Measured properties

composition, source, heat capacity [J/(mol K)]
AlAs (cubic), measured, 46
K4Fe(CN)6(H2O)3 (273 K), measured, 471